Laboratory data

Researchers measured TiNiSn (half-Heusler, approximate value, without excess Ni, 298 K) and found that its thermal conductivity is 9 W/(m K).